Measurements on Co yield a saturation magnetisation of 1.77 T.
Measurements on Fe3O4 (cubic, 298 K) yield a saturation magnetisation of 0.6 T.
Measurements on SmFeO3 (weak ferromagnetism of canted antiferromagnet) yield a saturation magnetisation of 0.008394 T.
Measurements on Fe2O3 (maghemite (γ)) yield a saturation magnetisation of 0.528 T.